## Rh (film, electrodeposited)
Measured results
thermal conductivity: 150 W/(m K)

## Al (293 K)
Measured results
thermal conductivity: 221 W/(m K)

## SiC (polycrystal, chemical vapour composite, beta-SiC seeded with alpha-SiC grains, 298 K)
Measured results
thermal conductivity: 200 W/(m K)

## SiC (ceramic, 298 to 373 K)
Measured results
thermal conductivity: 70 W/(m K)